As measured, RbHSO4 (along [001]) is found to have a spontaneous polarisation of 0.8 μC/cm².